Laboratory data

Au25Ge4Sn11Te60 (powder, cubic, 300 K) by measurement -> unit cell a = 2.995 Å
Pb(Ni0.3333Sb0.6667)0.02(Zr0.51Ti0.49)0.98O3 (powder, tetragonal perovskite, calcined powder, coexisting rhombohedral phase) by measurement -> unit cell a = 4.031 Å, c = 4.127 Å
HgV2O6 (α) by measurement -> unit cell a = 9.58 Å, b = 3.644 Å, c = 6.655 Å
BaTiO3 (tetragonal) by measurement -> unit cell a = 3.985 Å
Fe4N (γ', N-rich limit, 5.71 mass% N) by measurement -> unit cell a = 3.79 Å
(NH4)2SO3(H2O) by measurement -> unit cell a = 6.34 Å, b = 8.068 Å, c = 12.34 Å
LiGaS2 by measurement -> unit cell a = 6.519 Å
LiPuF5 (I41/a, tetragonal) by measurement -> unit cell a = 14.67 Å, c = 6.479 Å
YBa2Cu3O6.95 (polycrystal, orthorhombic-I) by measurement -> unit cell a = 3.819 Å, b = 3.887 Å, c = 11.685 Å
Ba0.5Eu0.5MgAl10O17 (hexagonal) by measurement -> unit cell a = 5.628 Å, c = 22.542 Å
CuAsS (orthorhombic, approximately B3) by measurement -> unit cell a = 3.78 Å, b = 5.47 Å, c = 11.47 Å
BeHPO4 (tetragonal) by measurement -> unit cell a = 9.05 Å, c = 9.65 Å
Ba3YbRu2O9 (P63/mmc, 6H perovskite) by measurement -> unit cell a = 5.858 Å, c = 14.432 Å
Li0.02(K0.4Na0.6)0.98NbO3 (ceramic, orthorhombic perovskite, with 0.5 wt% ZnO sintering aid, Bmm2 setting) by measurement -> unit cell a = 5.656 Å, b = 3.934 Å, c = 5.622 Å
TlBa2Ca3Cu4O11 (tetragonal) by measurement -> unit cell a = 3.85 Å, c = 19.01 Å
BaS (Fm-3m, NaCl type, 294 K) by measurement -> unit cell a = 6.388 Å